{"formula": "InSb (I, 600 K)", "source": "measured", "elastic constant C44 [GPa]": 29.58}
{"formula": "TiO2 (P42/mnm, rutile, 573 K)", "source": "measured", "elastic constant C44 [GPa]": 119.4}
{"formula": "Y3Al5O12 (Ia-3d, garnet)", "source": "measured", "elastic constant C44 [GPa]": 114}
{"formula": "Mg1.826Fe0.162SiO4 (olivine)", "source": "measured", "elastic constant C44 [GPa]": 63.9}
{"formula": "Y3Fe5O12 (garnet, 300 K)", "source": "measured", "elastic constant C44 [GPa]": 76.4}
{"formula": "Fe (298 K)", "source": "measured", "elastic constant C44 [GPa]": 117}
{"formula": "Al2O3 (R-3c, corundum, 298 K)", "source": "measured", "elastic constant C44 [GPa]": 141}
{"formula": "Fe (Im-3m, α (bcc))", "source": "measured", "elastic constant C44 [GPa]": 120.7}
{"formula": "GaSb (cubic, 298 K)", "source": "measured", "elastic constant C44 [GPa]": 43.16}
{"formula": "Ta (Im-3m, bcc, adiabatic, 300 K)", "source": "measured", "elastic constant C44 [GPa]": 81.8}
{"formula": "ThO2 (298 K)", "source": "measured", "elastic constant C44 [GPa]": 79.7}
{"formula": "H2O (hexagonal ice, 268 K)", "source": "measured", "elastic constant C44 [GPa]": 3.19}
{"formula": "V2O3 (high-temperature metallic phase, 298 K)", "source": "measured", "elastic constant C44 [GPa]": 85.5}
{"formula": "GaAs (cubic, 298 K)", "source": "measured", "elastic constant C44 [GPa]": 59.6}
{"formula": "TiC", "source": "measured", "elastic constant C44 [GPa]": 177}
{"formula": "RbBr (Fm-3m, rocksalt, low-temperature limit)", "source": "measured", "elastic constant C44 [GPa]": 4.1}
{"formula": "Pr (hexagonal, 298 K)", "source": "measured", "elastic constant C44 [GPa]": 13.6}
{"formula": "SrF2 (300 K)", "source": "measured", "elastic constant C44 [GPa]": 31.28}
{"formula": "KBr (298 K)", "source": "measured", "elastic constant C44 [GPa]": 5.07}
{"formula": "RbBr (295 K)", "source": "measured", "elastic constant C44 [GPa]": 3.8}
{"formula": "Al2O3 (R-3c, corundum, 900 K)", "source": "measured", "elastic constant C44 [GPa]": 131.2}
{"formula": "Pb (Fm-3m, fcc, 296 K)", "source": "measured", "elastic constant C44 [GPa]": 14.98}
{"formula": "C (P63/mmc, graphite)", "source": "measured", "elastic constant C44 [GPa]": 5}
{"formula": "NiAl (Pm-3m, B2, 1273 K)", "source": "measured", "elastic constant C44 [GPa]": 85.4}
{"formula": "Fe (Fm-3m, fcc, 1428 K)", "source": "measured", "elastic constant C44 [GPa]": 77}
{"formula": "VN (film, cubic, epitaxial single-crystal film on MgO(001))", "source": "measured", "elastic constant C44 [GPa]": 133}
{"formula": "GaAs (zincblende, 300 K)", "source": "measured", "elastic constant C44 [GPa]": 59.9}
{"formula": "Cd0.5Zn0.5Te (zincblende)", "source": "measured", "elastic constant C44 [GPa]": 23.8}
{"formula": "Ag (Fm-3m, fcc, 298 K)", "source": "measured", "elastic constant C44 [GPa]": 45.3}
{"formula": "FeS2 (Pa-3, pyrite, approximate)", "source": "measured", "elastic constant C44 [GPa]": 105.4}
{"formula": "Ag (silver, 298 K)", "source": "measured", "elastic constant C44 [GPa]": 45.5}
{"formula": "KNbO3 (orthorhombic perovskite, polar axis c, 295 K)", "source": "measured", "elastic constant C44 [GPa]": 74}